Experimental results

When MnH0.5 (298 K) is measured, the formation enthalpy is -4.1 kJ/mol.
When CoCl2 (hexagonal, 298 K) is measured, the formation enthalpy is -312.5 kJ/mol.
When LiCN is measured, the formation enthalpy is -121 kJ/mol.
When ZnSe (298 K) is measured, the formation enthalpy is -164.54 kJ/mol.